{"formula": "SiO2 (P3121, alpha quartz, 298 K)", "source": "measured", "density [g/cm³]": 2.6}
{"formula": "Tl2O3 (black form, 288 to 298 K)", "source": "measured", "density [g/cm³]": 10}
{"formula": "P (yellow, specific gravity relative to water, 293 K)", "source": "measured", "density [g/cm³]": 1.8}
{"formula": "CaMoO4", "source": "measured", "density [g/cm³]": 4.3}
{"formula": "Li9Ga3(P2O7)3(PO4)2 (trigonal)", "source": "measured", "density [g/cm³]": 2.9}
{"formula": "B(OH)3", "source": "measured", "density [g/cm³]": 1.5}
{"formula": "HgSe (F-43m, tiemannite, given as specific gravity of mineral)", "source": "measured", "density [g/cm³]": 8.3}
{"formula": "Sn5Br4F6 (Pnma)", "source": "measured", "density [g/cm³]": 4.7}
{"formula": "KBr (300 K)", "source": "measured", "density [g/cm³]": 2.8}
{"formula": "H2O (ice, typical rounded value)", "source": "measured", "density [g/cm³]": 0.9}
{"formula": "C (Fd-3m, diamond, 298 K)", "source": "measured", "density [g/cm³]": 3.5}
{"formula": "CaMg(CO3)2 (dolomite)", "source": "measured", "density [g/cm³]": 2.9}
{"formula": "Na0.18Ca0.82Al1.82Si2.18O8 (bytownite (plagioclase), natural mineral, minor K and Fe)", "source": "measured", "density [g/cm³]": 2.7}
{"formula": "CaO (Fm-3m, lime, cubic)", "source": "measured", "density [g/cm³]": 3.3}
{"formula": "HgIn2Te4 (I-4, defect chalcopyrite)", "source": "measured", "density [g/cm³]": 6.3}
{"formula": "CsGaSnS4 (β, cubic, calculated from X-ray cell)", "source": "measured", "density [g/cm³]": 3.7}